Reported measurements

## Ce (Im-3m, δ, bcc, phase not stable at room temperature, measurement temperature unclear)
Measured results
unit cell: a = 4.11 Å

## Hf (P63/mmc, α, hcp, 273 K)
Measured results
unit cell: a = 3.188 Å, c = 5.042 Å